Measured properties

- Fe80B10Zr10 (amorphous): Curie temperature (lab-measured) 382 K
- Er (P63/mmc, hcp, lower transition, below Néel point): Curie temperature (lab-measured) 20 K